Measured properties

SrSO4 (Pnma, at 589 nm, celestine, mean over optical directions) was studied experimentally, and its refractive index equals 1.62. Y2(SO4)3(H2O)8 (C2/c, at 589 nm, greatest principal value) was studied experimentally, and its refractive index equals 1.576. KMg3AlSi3O10F2 (at 589 nm, fluorphlogopite, monoclinic, middle principal value) was studied experimentally, and its refractive index equals 1.545. As measured, RbTiOPO4 (at 1064.4 nm, middle principal value, 298 K) is found to have a refractive index of 1.7749.